As measured, Mg2SiO4 (forsterite, Fe-Mg interdiffusion, for Fe-Mg, along b, 1473 to 1673 K) is found to have an activation energy of diffusion of 331 kJ/mol. As measured, Sn (for In, along [001], 450 to 500 K) is found to have an activation energy of diffusion of 107 kJ/mol. Pt (dilute, for Al) was studied experimentally, and its activation energy of diffusion equals 193 kJ/mol. Cd (hexagonal, for Cd, in the basal plane, 420 to 587 K) was studied experimentally, and its activation energy of diffusion equals 82 kJ/mol.